{"formula": "V (293 K)", "source": "experimental", "resistivity [μΩ cm]": 20}
{"formula": "Fe0.86Pt0.14 (quenched alloy, 63.8 wt% Fe, 298 K)", "source": "experimental", "resistivity [μΩ cm]": 41}
{"formula": "Zr (conductivity, 298 K)", "source": "experimental", "resistivity [μΩ cm]": 45}
{"formula": "Cu0.2836Ni0.7164 (293 K)", "source": "experimental", "resistivity [μΩ cm]": 42}
{"formula": "W (residual resistivity subtracted, 200 K)", "source": "experimental", "resistivity [μΩ cm]": 3.2}
{"formula": "Au (973.2 K)", "source": "experimental", "resistivity [μΩ cm]": 8.6}
{"formula": "Co2Si", "source": "experimental", "resistivity [μΩ cm]": 40}
{"formula": "Au (listed as dc conductivity, 298 K)", "source": "experimental", "resistivity [μΩ cm]": 2.4}